Laboratory data

Sr(Mg0.5Re0.5)O3 (tetragonal) | experimental | unit cell a = 7.88 Å, c = 7.94 Å
Mn26Si45 (Mn26Si45 type) | experimental | unit cell a = 5.515 Å, c = 113.36 Å
RbV2F6 (orthorhombic pyrochlore) | experimental | unit cell a = 7.252 Å, b = 7.464 Å, c = 10.186 Å
CuHo3SiS7 (hexagonal) | experimental | unit cell c = 5.66 Å
CdIn2Te4 (thiogallate) | experimental | unit cell a = 6.204 Å, c = 12.4 Å
InN (P63mc, wurtzite, 300 K) | experimental | unit cell a = 3.544 Å
SmRh3 (P63/mmc, CeNi3 type) | experimental | unit cell c = 17.43 Å
CaMn3Al2(PO4)4(OH)2(H2O)8 (whiteite-(CaMnMn), monoclinic) | experimental | unit cell a = 15.02 Å, b = 6.959 Å, c = 10.137 Å
Ni0.12Sb0.88 (simple cubic π, metastable, rapidly quenched) | experimental | unit cell a = 3.03 Å
RbSH (rock-salt type (radical centres), high-temperature phase) | experimental | unit cell a = 6.92 Å
Co1.5Zn0.5TiO4 (Fd-3m, spinel) | experimental | unit cell a = 8.445 Å
NaBi(MoO4)2 (I41/a, scheelite type) | experimental | unit cell a = 5.267 Å, c = 11.552 Å
Nb0.912V0.088 (bcc β solid solution, cold-worked, annealed at 900 C for 1 h) | experimental | unit cell a = 3.289 Å
Rb2Mo6Se6 (P63/m) | experimental | unit cell a = 9.27 Å, c = 4.48 Å
PbBPO5 (polycrystal, trigonal) | experimental | unit cell a = 6.851 Å, c = 6.821 Å
BaAl11O16N (hexagonal) | experimental | unit cell a = 5.602 Å